## Na0.423Bi0.423Ba0.054Sr0.1TiO3 (ceramic, perovskite, at 1 kHz)
Experimental results
static permittivity: 2260

## SrTiO3 (100 Hz to 100 kHz, 298 K)
Experimental results
static permittivity: 306

## SrF2 (Fm-3m, fluorite, 298 K)
Experimental results
static permittivity: 6.2

## SiO2 (quartz, long-wave electrical value, in the basal plane)
Experimental results
static permittivity: 4.44